Experiment gives Si ((111) face, flat-band barrier, vacuum-cleaved surface, with Al) a Schottky barrier for electrons of 0.7 eV. Experiment gives Si (n-type, etched surface, with Pb) a Schottky barrier for electrons of 0.41 eV. Experiments find that GaN (n-type, chemically cleaned, air-exposed, with Ni) has a Schottky barrier for electrons of 1.15 eV. Experiments find that GaSb (n-type; average where reported values spread, with In, 300 K) has a Schottky barrier for electrons of 0.6 eV. Experiments find that In0.1Ga0.9N (film, 6e+17 carriers per cm³, n-type, Ir/Au bilayer contact, annealed at 500 C, with Ir) has a Schottky barrier for electrons of 0.67 eV. Experiments find that ZnS (n-type, with Al, 300 K) has a Schottky barrier for electrons of 0.8 eV. Experiments find that ZnO ((0001) face, hydrogen peroxide treated, ideality factor 1.15, with Pt) has a Schottky barrier for electrons of 0.93 eV. Experiment gives CdS (n-type; average where reported values spread, with Ti, 300 K) a Schottky barrier for electrons of 0.84 eV. Experiments find that Si ((111) face, epitaxial hexagonal YSi2, with YSi2) has a Schottky barrier for electrons of 0.36 eV. Experiment gives GaSb (n-type; average where reported values spread, with Pd, 300 K) a Schottky barrier for electrons of 0.6 eV. Experiment gives InP ((110) face, n-type, chemically etched surface, with Cu, 300 K) a Schottky barrier for electrons of 0.46 eV. Experiments find that InP (vacuum-cleaved surface, with Ag, 77 K) has a Schottky barrier for electrons of 0.5 eV. Experiments find that GaP (n-type, highest reported value, with Ag, 300 K) has a Schottky barrier for electrons of 1.2 eV. Experiments find that GaAs (with W) has a Schottky barrier for electrons of 0.8 eV. Experiments find that Si ((111) face, non-epitaxial NiSi2, approximate, with NiSi2) has a Schottky barrier for electrons of 0.66 eV. Experiments find that CdS (vacuum cleaved, with Au, 300 K) has a Schottky barrier for electrons of 0.8 eV. Experiments find that SiC (6H, 300 K value of linear temperature fit, with Ni, 300 K) has a Schottky barrier for electrons of 1.1 eV. Experiment gives Si ((111) face, n-type Si, polycrystalline metal, with RhSi) a Schottky barrier for electrons of 0.7 eV. Experiments find that Si (n-type Si, approximate value, with NiSi) has a Schottky barrier for electrons of 0.65 eV. Experiment gives Si (n-type, with YSi2) a Schottky barrier for electrons of 0.39 eV. Experiments find that ZnO ((0001) face, n-type, with Au) has a Schottky barrier for electrons of 0.65 eV. Experiment gives SiO2 (amorphous, film, relative to Al barrier set at 3.2 eV, with Ni) a Schottky barrier for electrons of 3.6 eV. Experiment gives WSe2 (6 nm thick flake, extracted assuming 1.3 eV gap, with Ni) a Schottky barrier for electrons of 0.54 eV. Experiment gives SiC (P63mc, 6e+15 carriers per cm³, 4H, n-type, with Pt) a Schottky barrier for electrons of 1.31 eV. Experiment gives CdS (with Au) a Schottky barrier for electrons of 0.7 eV. Experiment gives GaAs (n-type, vacuum-cleaved surface, with Au, 300 K) a Schottky barrier for electrons of 0.9 eV. Experiment gives SiC (P63mc, (0001) face, 6H, n-type, Si-face, as-deposited contact, with Ni) a Schottky barrier for electrons of 1.24 eV. Experiment gives GaP (chemically prepared surface, with Cu, 298 K) a Schottky barrier for electrons of 1.34 eV. Experiments find that InP ((110) face, n-type, vacuum-cleaved surface, with Au, 300 K) has a Schottky barrier for electrons of 0.43 eV. Experiment gives TiO2 (35 nm sputtered Au, in air, barrier raised by adsorbed oxygen, with Au, 608 K) a Schottky barrier for electrons of 1.62 eV. Experiment gives SiC (P63mc, (0001) face, 6H, n-type, Si-face, as-deposited contact, with Ti) a Schottky barrier for electrons of 0.85 eV. Experiment gives SiC (P63mc, (0001) face, 4H, n-type, contact annealed at 400 C, with Ti) a Schottky barrier for electrons of 1.2 eV.